- Ca10(PO4)6(OH)2 (ceramic, at 10 kHz, 298 K): static permittivity (lab-measured) 12
- Se (amorphous, at 3 cm wavelength): static permittivity (lab-measured) 6.4
- KI: static permittivity (lab-measured) 5.1
- Sr2ErTaO6 (ceramic, microwave frequency): static permittivity (lab-measured) 27
- EuO (undoped, 300 K): static permittivity (lab-measured) 26
- Ca0.61Nd0.26TiO3 (ceramic, at microwave frequencies): static permittivity (lab-measured) 108
- ZnSe (300 K): static permittivity (lab-measured) 9.2
- PbMoO4 (eps11, along a, 297.5 K): static permittivity (lab-measured) 34
- Ta2O5 (film, oriented grains on Ru electrode): static permittivity (lab-measured) 50
- MgF2 (film, evaporated film): static permittivity (lab-measured) 5.5
- NdTiTaO6 (ceramic, microwave frequency): static permittivity (lab-measured) 43
- BaNd5Ti7Ta3O30 (ceramic, tungsten bronze, at 1 MHz, sintered ceramic, 298 K): static permittivity (lab-measured) 70
- Bi1.54Nb0.46O3.46 (ceramic, microwave frequency, sintered at 900 C): static permittivity (lab-measured) 85
- Ba2NaNb5O15 (constant strain (clamped), along a, 296 K): static permittivity (lab-measured) 222
- ZnO (in the basal plane): static permittivity (lab-measured) 8.6
- AgGaSe2 (I-42d, along c, 300 K): static permittivity (lab-measured) 7.8
- BaTiO3 (powder, at 10 GHz, extrapolated from powder-resin mixtures with Lichtenecker's law, density corrected): static permittivity (lab-measured) 630
- CdSe (P63mc, wurtzite, unclamped, in the basal plane): static permittivity (lab-measured) 9.7
- BeO (ceramic, purity above 99%): static permittivity (lab-measured) 6.5
- K2Zn2(SO4)3 (polycrystal, langbeinite structure, 298 K): static permittivity (lab-measured) 7.6
- Bi2Ti3TeO12 (ceramic, at microwave frequency): static permittivity (lab-measured) 44
- InSb (listed only as dielectric constant): static permittivity (lab-measured) 18
- SiO2 (amorphous, fused silica, low audio frequency, representative value, 298 K): static permittivity (lab-measured) 3.8
- PbCO3 (cerussite, field along vibration direction of greatest refractive index, greatest principal value): static permittivity (lab-measured) 25